Reported measurements

- PbBr2 (PbCl2 type): melting point (experimental) 371 °C
- KTaO3 (Pm-3m, cubic perovskite): melting point (experimental) 1360 °C
- Pt0.949Ir0.051: melting point (experimental) 1779 °C
- Kr (solid): melting point (experimental) -157.8 °C
- AsS (β): melting point (experimental) 307 °C
- K2UCl6: melting point (experimental) 605 °C
- HfC: melting point (experimental) 3982 °C
- PbBi2Te4 (incongruent): melting point (experimental) 585 °C